Reported measurements

[experimental] W (initial heat, low coverage, for H2): heat of adsorption = 45 kcal/mol
[experimental] MnSO4 (approximate, coverage 0.004 umol/m2, thin layer on silica gel, for SO2, 373 K): heat of adsorption = 19 kcal/mol
[experimental] W (desorption energy, for CO): heat of adsorption = 80 kcal/mol
[experimental] GaAs (low coverage, approximate value, for Cs): heat of adsorption = 60 kcal/mol
[experimental] Cu (catalyst, differential heat constant with coverage, for H2, 273 to 293 K): heat of adsorption = 11 kcal/mol
[experimental] ZnCr2O4 (spinel, initial heat, fast chemisorption, for C2H4): heat of adsorption = 11 kcal/mol
[experimental] Ir ((111) face, for CO): heat of adsorption = 39 kcal/mol
[experimental] Fe (initial heat, per mole of gas molecules, for H2): heat of adsorption = 32 kcal/mol
[experimental] Ni ((100) face, initial, low coverage, for CO): heat of adsorption = 30 kcal/mol
[experimental] Cr (film, for O2, 298 K): heat of adsorption = 174 kcal/mol
[experimental] W ((110) face, M-H bond energy, relative to free H atoms, derived from H2 desorption energy, for H): heat of adsorption = 68 kcal/mol
[experimental] Mo (atomically clean surface, for H2): heat of adsorption = 30 kcal/mol
[experimental] Ni (film, initial heat, evaporated film, for CO): heat of adsorption = 35 kcal/mol
[experimental] Mo ((110) face, β2 state, for H2, 78 K): heat of adsorption = 34 kcal/mol
[experimental] Ir ((111) face, coverage below 0.3, for CO, 298 K): heat of adsorption = 43.9 kcal/mol
[experimental] Ni ((110) face, for CO, 298 K): heat of adsorption = 32.7 kcal/mol
[experimental] W (for Cs): heat of adsorption = 67 kcal/mol
[experimental] Fe (film, initial heat, evaporated film, for CO): heat of adsorption = 32 kcal/mol
[experimental] Pt (per H atom, polycrystalline filament, for H, 1500 K): heat of adsorption = 69 kcal/mol
[experimental] MnO (initial heat, fast chemisorption, for O2): heat of adsorption = 24 kcal/mol
[experimental] Ir ((111) face, binding energy of adsorbate to surface, for N): heat of adsorption = 127 kcal/mol
[experimental] ZnO (initial heat, reduced surface, for CO, 298 K): heat of adsorption = 20 kcal/mol
[experimental] Si (film, evaporated film, maximum value during coverage from zero to one, for O2): heat of adsorption = 230 kcal/mol
[experimental] C (graphite, graphitized carbon black, isosteric, zero-coverage limit, for C6H14, 372 to 463 K): heat of adsorption = 9.83 kcal/mol
[experimental] Na12Al12Si12O48 (zeolite A, dehydrated zeolite, differential heat at coverage 0.1, for CO2, 303 to 463 K): heat of adsorption = 11 kcal/mol
[experimental] Pt ((100) face, bond energy relative to gaseous O atom, for O): heat of adsorption = 82 kcal/mol
[experimental] NiO (outgassed catalyst surface, for isopropanol, 298 K): heat of adsorption = 16 kcal/mol
[experimental] Rh (initial heat, low coverage, for H2): heat of adsorption = 28 kcal/mol
[experimental] W (dilute layer, chemisorption, for NH3): heat of adsorption = 70 kcal/mol
[experimental] W ((110) face, low coverage, molecular adsorption, for CO): heat of adsorption = 21 kcal/mol
[experimental] Ni ((110) face, M-H bond energy, relative to free H atoms, derived from H2 desorption energy, for H): heat of adsorption = 62 kcal/mol
[experimental] Ni ((100) face, constant with coverage during c(2x2) CO ordering, for CO): heat of adsorption = 30 kcal/mol